As measured, Si (diamond, 300 K) is found to have a band gap of 1.08 eV.
As measured, BiOBr is found to have a band gap of 2.75 eV.
As measured, LiBr (Fm-3m, NaCl structure) is found to have a band gap of 7.6 eV.
As measured, Si (Ia-3, BC8, direct) is found to have a band gap of 0.03 eV.
GaAs0.5Sb0.5 was studied experimentally, and its band gap equals 0.81 eV.
As measured, Zn2In2O5 (n-type conducting) is found to have a band gap of 2.8 eV.
Ag2S (300 K) was studied experimentally, and its band gap equals 1.0 eV.
SiC (4H, 300 K) was studied experimentally, and its band gap equals 3.25 eV.
As measured, CoTiO3 is found to have a band gap of 2.25 eV.
LiNbO3 was studied experimentally, and its band gap equals 3.5 eV.
As measured, C (Fd-3m, diamond, indirect, natural diamond, absorption onset, optical absorption) is found to have a band gap of 5.48 eV.
As measured, Cd0.017Zn0.983O (film, PLD film on (0001) sapphire) is found to have a band gap of 3.18 eV.
Eu2O3 (cubic) was studied experimentally, and its band gap equals 4.3 eV.
As measured, K3WO3F3 (monoclinic, minimum energy of interband transitions, 298 K) is found to have a band gap of 4.3 eV.
C (Fd-3m, diamond, type II diamond, 300 K) was studied experimentally, and its band gap equals 5.47 eV.
Rh2O3 (Rh2O3(I)) was studied experimentally, and its band gap equals 1.4 eV.
As measured, CdTe (film, film grown at 100-200 C) is found to have a band gap of 1.58 eV.
As measured, Ga2S3 (α, transmission and reflectivity, 77 K) is found to have a band gap of 3.42 eV.
As measured, GaAs (band-to-band emission peak, n-type Te-doped, photoluminescence, 298 K) is found to have a band gap of 1.42 eV.
GaP0.5As0.5 (film, indirect, single-crystal epitaxial film, optical measurement, 300 K) was studied experimentally, and its band gap equals 2.0 eV.
As measured, Sb2Se3 (298 K) is found to have a band gap of 1.18 eV.
As measured, GaAs (300 K) is found to have a band gap of 1.39 eV.
HfO2 (film, upper of two thresholds, film likely of mixed phases, photoconductivity threshold, 298 K) was studied experimentally, and its band gap equals 5.9 eV.
InSb (F-43m, direct) was studied experimentally, and its band gap equals 0.17 eV.
As measured, As2Te3 (lightly doped, 300 K) is found to have a band gap of 1.0 eV.
MgBi2O6 (approximate, n-type conductor) was studied experimentally, and its band gap equals 1.8 eV.
As measured, SiC (F-43m, 3C) is found to have a band gap of 2.42 eV.
As measured, InSb (direct, extrapolated to zero field, oscillatory magneto-absorption, 298 K) is found to have a band gap of 0.18 eV.
CdMoTeO6 (tetragonal) was studied experimentally, and its band gap equals 3.59 eV.
As measured, Si (298 K) is found to have a band gap of 1.11 eV.
CdTe (F-43m, zincblende, direct, approximate) was studied experimentally, and its band gap equals 1.45 eV.
Cu2O (low temperature, from exciton series, optical absorption) was studied experimentally, and its band gap equals 2.1 eV.